CoO (298 K) | experimental | elastic constant C11 261.23 GPa
NaCl (750 K) | experimental | elastic constant C11 33.7 GPa